Task: give the experimental result for CdSe (hexagonal, 298 K).
Answer: elastic constant C11 74 GPa

Task: give the experimental result for RbF (Fm-3m, NaCl structure, adiabatic, extrapolated to 0 K, 0 K).
Answer: elastic constant C11 65 GPa

Task: give the experimental result for TeO2 (P41212, paratellurite).
Answer: elastic constant C11 56 GPa

Q: What elastic constant C11 has been measured for CaSO4 (anhydrite)?
A: 94 GPa.

Task: give the experimental result for ZnO (hexagonal (6mm)).
Answer: elastic constant C11 209 GPa

Task: give the experimental result for Re (hexagonal, 293 K).
Answer: elastic constant C11 644 GPa

Task: give the experimental result for Be3Al2Si6O18 (beryl, 298 K).
Answer: elastic constant C11 308 GPa

Q: What elastic constant C11 has been measured for CaF2 (220 K)?
A: 165 GPa.

Task: give the experimental result for ZnSe (F-43m, zincblende, 298 K).
Answer: elastic constant C11 81 GPa

Q: What elastic constant C11 has been measured for Cd?
A: 121 GPa.

Task: give the experimental result for B6La.
Answer: elastic constant C11 453 GPa

Q: What elastic constant C11 has been measured for TiAl (γ)?
A: 187 GPa.

Q: What elastic constant C11 has been measured for KAl2(AlSi3)O10(OH)2 (muscovite)?
A: 180 GPa.

Task: give the experimental result for ZnS (F-43m, zincblende, 300 K).
Answer: elastic constant C11 105 GPa

Q: What elastic constant C11 has been measured for Mg0.75Fe0.36Al1.90O4 (pleonaste, spinel, 298 K)?
A: 270 GPa.

Task: give the experimental result for V2O3 (273 K).
Answer: elastic constant C11 256 GPa

Q: What elastic constant C11 has been measured for LiNbO3?
A: 203 GPa.

Q: What elastic constant C11 has been measured for LiI (Fm-3m, NaCl structure, adiabatic, 298 K)?
A: 29 GPa.

Q: What elastic constant C11 has been measured for Cu0.682Al0.281Ni0.037 (bcc austenite β, 298 K)?
A: 143 GPa.

Q: What elastic constant C11 has been measured for MgO (adiabatic, 298 K)?
A: 286 GPa.

Task: give the experimental result for Rb (Im-3m, bcc).
Answer: elastic constant C11 3 GPa

Q: What elastic constant C11 has been measured for NaCl (Fm-3m, NaCl structure, adiabatic, 1073 K)?
A: 23 GPa.

Q: What elastic constant C11 has been measured for K (120 K)?
A: 4.1 GPa.

Q: What elastic constant C11 has been measured for Ta (80 K)?
A: 267 GPa.